The gap of Nb3Ge is 0 eV, as it is metallic.

With a gap of 1.42 eV, Pb2GeSe4 is a semiconductor.